Reported measurements

GaAs (approximate, over main infrared transmission range) by measurement -> refractive index 3.25
InP (at 193 nm, 298 K) by measurement -> refractive index 1.5
ZnTe (F-43m, at 3410 nm, zincblende) by measurement -> refractive index 2.7
Y2O3 (film, sputtered film, middle of transparent range) by measurement -> refractive index 1.9
BN (at 589 nm, cation coordination 4, mean if anisotropic) by measurement -> refractive index 2.117
Zn3(PO4)2(H2O)4 (at 589 nm, hopeite, least principal value) by measurement -> refractive index 1.58
ZnSe (at 1500 nm, Irtran 4 material) by measurement -> refractive index 2.456
Se (at 10000 nm, trigonal, constant over 9-23 um, in the basal plane) by measurement -> refractive index 2.78
Ca5(PO4)3F (at 588 nm, fluorapatite, natural crystal, along c) by measurement -> refractive index 1.6357
CaSiO3 (at 589 nm, pseudowollastonite (α), in the basal plane) by measurement -> refractive index 1.61
Al2PO4(OH)3(H2O)2.5 (at 589 nm, fischerite) by measurement -> refractive index 1.534
Se (at 589 nm, uniaxial form, in the basal plane) by measurement -> refractive index 3
(NH4)2Co(SO4)2(H2O)6 (at 671 nm, middle principal value) by measurement -> refractive index 1.4924
Na1.55K0.35Mg1.64Ca0.07Sr0.04Ba0.07Fe0.04Al5.81Si30.22O72(H2O)21.01 (at 589 nm, ferrierite, natural sample, analysed composition, least principal value) by measurement -> refractive index 1.479
KH2PO4 (at 1500 nm, in air, along c) by measurement -> refractive index 1.455
As2Se3 (at 20000 nm, along a) by measurement -> refractive index 3.2
Ge (at 826.6 nm) by measurement -> refractive index 4.653
(UO2SO4)2(H2SO4)(H2O)5 (Pnnm, least principal value) by measurement -> refractive index 1.555
SiO2 (amorphous, at 7936.5 nm, vitreous silica) by measurement -> refractive index 0.46
As2S3 (amorphous, at 1000 nm) by measurement -> refractive index 2.4
SiO2 (amorphous, at 213.9 nm, fused silica, relative to air) by measurement -> refractive index 1.5343
LiNbO3 (at 1000 nm, in the basal plane) by measurement -> refractive index 2.237
Fe2O3 (film, at 550 nm, sol-gel dip coating, wavelength approximate) by measurement -> refractive index 2.38
NaAl(CO3)(OH)2 (Imma, at 589 nm, dawsonite, least principal value) by measurement -> refractive index 1.462